{"formula": "ZrO2 (ceramic, pressureless sintered with 3 wt% Y2O3)", "source": "measured", "Vickers hardness [GPa]": 11}
{"formula": "LuAlB4 (298 K)", "source": "measured", "Vickers hardness [GPa]": 14}
{"formula": "Al2O3 (corundum, abrasive)", "source": "measured", "Vickers hardness [GPa]": 17}
{"formula": "AlN (P63mc, ceramic, wurtzite, 298 K)", "source": "measured", "Vickers hardness [GPa]": 12}
{"formula": "Bi0.5Sb1.5Te3 (polycrystal, spark plasma sintered, grain size about 0.5 um)", "source": "measured", "Vickers hardness [GPa]": 0.82}
{"formula": "B2O (P3, ceramic, trigonal, diamond-type, sintered, 92.5% dense)", "source": "measured", "Vickers hardness [GPa]": 40}
{"formula": "Al2O3 (ceramic, α, 98% dense, sinter-HIP at 1350 C and 150 MPa)", "source": "measured", "Vickers hardness [GPa]": 19}
{"formula": "B4C (ceramic, 293 K)", "source": "measured", "Vickers hardness [GPa]": 45}
{"formula": "Al6Si2O13 (ceramic, mullite, 1000 g load, cracked indentations, finest grain size)", "source": "measured", "Vickers hardness [GPa]": 12}
{"formula": "Y3Al5O12 (Ia-3d, garnet)", "source": "measured", "Vickers hardness [GPa]": 13}
{"formula": "Al66Mn11Ti23 (Meyer hardness, 1.08 HV)", "source": "measured", "Vickers hardness [GPa]": 2.2}
{"formula": "WC", "source": "measured", "Vickers hardness [GPa]": 23}